{"formula": "CaZrO3 (3p, C1s at 285.0 eV, for Ca)", "source": "experimental", "core-level binding energy [eV]": 24.8}
{"formula": "Rh (Rh 3d3/2, C 1s reference 285.0 eV, for Rh)", "source": "experimental", "core-level binding energy [eV]": 312.1}